## NH3(OH)Cl (P21/c, monoclinic, for N-O)
Experimental results
bond length: 1.4 Å